Task: give the experimental result for Ag0.943Au0.057 (nominal 90Ag-10Au by weight).
Answer: density 11 g/cm³

Q: What density has been measured for WBe2?
A: 11 g/cm³.

Q: What density has been measured for MnSn(BO3)2 (R-3, tusionite, dolomite type, measured specific gravity)?
A: 4.7 g/cm³.

Task: give the experimental result for Eu (Im-3m, bcc, 298 K).
Answer: density 5.2 g/cm³

Task: give the experimental result for Yb (β (fcc)).
Answer: density 7 g/cm³

Task: give the experimental result for La (β, 293 K).
Answer: density 6.2 g/cm³

Q: What density has been measured for MgSiO3 (clinoenstatite, 298 K)?
A: 3.2 g/cm³.

Task: give the experimental result for CaLa2S4 (cubic).
Answer: density 4.5 g/cm³

Task: give the experimental result for MnO (cubic, 298 K).
Answer: density 5.4 g/cm³

Task: give the experimental result for Po (β, hexagonal, 293 K).
Answer: density 9.4 g/cm³

Task: give the experimental result for Cr (Im-3m, bcc, 293 K).
Answer: density 7.2 g/cm³

Q: What density has been measured for Ca4Al2MgSi3O14 (melilite)?
A: 3 g/cm³.

Task: give the experimental result for Cu(UO2)2(PO4)2(H2O)8 (P4/nmm, metatorbernite, calculated from X-ray cell).
Answer: density 3.8 g/cm³

Q: What density has been measured for Ag1.1Hg0.9 (P63/mmc, schachnerite)?
A: 14 g/cm³.

Task: give the experimental result for (Al2O3)4(H2O) (akdalaite, calculated from X-ray cell).
Answer: density 3.7 g/cm³

Task: give the experimental result for Ag4SeS (aguilarite, specific gravity of mineral).
Answer: density 7.6 g/cm³